Values from experiment

compound & method & resistivity [μΩ cm] \\
\hline
Zn (conductivity, zero frequency, 298 K) & experiment & 6 \\
ZrN (face-centred cubic) & experiment & 14 \\
Ce (Fm-3m, γ, fcc, 298 K) & experiment & 75 \\
CoSi2 (film, thin film from alloy) & experiment & 25 \\
ZrB2 (hexagonal) & experiment & 9.2 \\
Pt0.95Ir0.05 (annealed at 1000 C, 273 K) & experiment & 18 \\
Tb (293 K) & experiment & 111 \\
Ga (along b, 273 K) & experiment & 16 \\
Pt (99.999% pure, annealed, residual resistivity ratio 5000, 300 K) & experiment & 11 \\
Li (bcc, electrical conductivity, 273 K) & experiment & 8.6 \\
Cr3Si (Pm-3n, A15) & experiment & 23 \\
Nd (ideal, residual resistivity subtracted, 80 K) & experiment & 25 \\
Ni (99.9% purity) & experiment & 7 \\
Ag (polycrystal, 298 K) & experiment & 1.6 \\
Sn (conductivity, metallic form) & experiment & 12 \\
Cu (given as electrical conductivity, 298 K) & experiment & 1.7 \\
Sn (I41/amd, white tin, 293 K) & experiment & 13 \\
Mo (Im-3m, bcc, 2273 K) & experiment & 61 \\
Pb (listed as dc conductivity, 298 K) & experiment & 22 \\
Zr (P63/mmc, α, hcp, 298 K) & experiment & 41 \\
Re (hcp, in the basal plane, 1600 K) & experiment & 90 \\
Cu0.902Zn0.098 (90 wt% Cu, 300 K) & experiment & 3.9 \\
Er (polycrystal, 273.2 K) & experiment & 81 \\
Cu3Al2 (δ, body-centred cubic, 293 K) & experiment & 28 \\
Li0.234Cd0.766 (printed value is electrical conductivity, 573 K) & experiment & 20 \\
Au (ideal, residual resistivity subtracted, 160 K) & experiment & 1.1 \\
Pt0.899Ir0.101 (formula converted from nominal weight percent) & experiment & 25 \\
CoSi2 (film, co-sputtered alloy film) & experiment & 25 \\
Ta (80 K) & experiment & 2.6 \\
Ba (Im-3m, bcc, ideal resistivity, impurity part subtracted, 273.15 K) & experiment & 36 \\
Cu (solid at melting point, 1357 K) & experiment & 10 \\
Mn (ideal, residual resistivity subtracted, 295 K) & experiment & 136 \\